Experimental results

Researchers measured Nb0.78U0.22 (γ, chemical interdiffusion, for Nb, 1673 to 1873 K) and found that its diffusion prefactor D0 is 0.091 cm²/s.

When FeAl (Pm-3m, B2, approximate composition, for In) is measured, the diffusion prefactor D0 is 54 cm²/s.